Measured properties

Sn14.5In9.5As21.1I8 (clathrate-I) by measurement -> unit cell a = 11.348 Å
Rb0.64Mn(Fe(CN)6)0.88(H2O)1.7 (powder, low-temperature orthorhombic, low-temperature phase, below about 165 K) by measurement -> unit cell a = 10.261 Å, b = 10.044 Å, c = 10.567 Å